Laboratory data

By experiment, one obtains for FeB (orthorhombic) a density of 6.75 g/cm³.